Measured properties

According to lab measurements, CaNb2O6 (eps11 component, at 5 to 500 kHz, along a, 298 K) has a static permittivity of 22.8. In the laboratory, Ba8Ga0.8Ta5.92O24 (polycrystal, 8H, 298 K) shows a static permittivity of 29. According to lab measurements, Ge (Fd-3m, diamond, low frequency) has a static permittivity of 16.2. In the laboratory, Bi2Ti2O7 shows a static permittivity of 104. According to lab measurements, DyAlO3 (ceramic, at microwave frequency) has a static permittivity of 18. In the laboratory, Ag0.5Bi0.5WO4 (ceramic, at microwave frequency) shows a static permittivity of 35.9. According to lab measurements, Ba2.625Pb1.125Sm9.5Ti18O54 (ceramic, at microwave frequency) has a static permittivity of 88. According to lab measurements, LiNbO3 (unclamped, along c) has a static permittivity of 26. In the laboratory, AlN (P63mc, ceramic, wurtzite, at 1 MHz, 298 K) shows a static permittivity of 8.9. In the laboratory, PbTiO3 (tetragonal, clamped, along c) shows a static permittivity of 33.5. In the laboratory, BeO (ceramic, 99.6% purity) shows a static permittivity of 6.7. In the laboratory, Li2SO4(H2O) (monoclinic, point group 2, constant stress (22 component), along b) shows a static permittivity of 10.3. In the laboratory, Si (Fd-3m, diamond, 500 Hz to 30 MHz) shows a static permittivity of 11.7. In the laboratory, BaSO4 (at 400 MHz) shows a static permittivity of 10.2. In the laboratory, SiO2 (amorphous, fused quartz, at 10 GHz, 773 K) shows a static permittivity of 3.78. In the laboratory, CuSO4(H2O)5 (chalcanthite) shows a static permittivity of 7.8.